The accepted value for the band gap of CuBaSiTe3 is approximately 1.65 eV.

What is the band gap of Ce2Te3? It is 1.2 eV.

$E_g$(CuTeCl) = 1.4 eV.

Cd(InTe2)2's band gap is 1.15 eV.